Measured properties

| composition | unit cell, experimental |
|---|---|
| Ba1.13Mo8O16 (triclinic hollandite variant) | a = 7.31 Å, b = 7.45 Å, c = 5.73 Å |
| K2PdCl6 (Fm-3m, K2PtCl6 type) | a = 9.74 Å |